Values from experiment

formula, source, unit cell
CsCuFeF6 (cubic), experimental, a = 10.38 Å
K4Na5Al3B21O47H13 (298 K), experimental, "a = 11.626 Å, b = 20.972 Å, c = 16.782 Å"
"Re0.83Ti0.17 (I-43m, A12)", experimental, a = 9.595 Å
Co(NH3)5(H2O)(SO4)(ClO3) (K2PtCl6 type), experimental, a = 10.73 Å
"Al3Ni2 (P-3m1, hexagonal)", experimental, "a = 4.028 Å, c = 4.891 Å"
SrMgP2O7, experimental, "a = 5.309 Å, b = 8.299 Å, c = 12.68 Å"
"LaSe (Fm-3m, NaCl type)", experimental, a = 6.066 Å
LaGaO3 (orthorhombic), experimental, "a = 5.487 Å, b = 5.52 Å, c = 7.752 Å"
Cu2CdGeTe4 (tetragonal), experimental, c = 11.919 Å
"SrRuO3 (polycrystal, orthorhombic perovskite, 298 K)", experimental, "a = 5.545 Å, b = 5.609 Å, c = 7.847 Å"
CuY3SnS7 (hexagonal), experimental, c = 6.172 Å
"Xe (Fm-3m, Cu type, solid, below -111.758 C)", experimental, a = 6.35 Å
"YbPd2Si2 (I4/mmm, ThCr2Si2 type)", experimental, a = 4.099 Å
"(NH4)7Bi3Cl16 (R-3c, argesite)", experimental, "a = 13.093 Å, c = 102.68 Å"
"Ti0.929V0.071 (P63/mmc, α, 7.5 wt% V nominal)", experimental, "a = 2.928 Å, c = 4.641 Å"
"Tl2O3 (Ia-3, avicennite, bixbyite type)", experimental, a = 10.52 Å
TaPt2 (oC12), experimental, "a = 8.403 Å, b = 4.785 Å, c = 4.744 Å"
CaBe2(PO4)2 (hurlbutite), experimental, "a = 8.29 Å, b = 8.8 Å, c = 7.81 Å"
"Bi2Se2Te (R-3m, skippenite)", experimental, "a = 4.183 Å, c = 29.12 Å"
"H6Pb10Al20(PO4)12(SO4)5(OH)40(H2O)11 (R-3m, orpheite)", experimental, "a = 7.016 Å, c = 16.73 Å"
"Ni10SiV15 (octagonal quasicrystal, period along eightfold axis)", experimental, c = 6.3 Å
"Ba5Pb3 (I4/mcm, Cr5B3 type)", experimental, "a = 9.038 Å, c = 16.843 Å"
"V5Re4Ir (Pm-3m, CsCl type)", experimental, a = 3.031 Å
"TlNiF3 (P63/mmc, 6L hexagonal perovskite)", experimental, "a = 5.878 Å, c = 14.364 Å"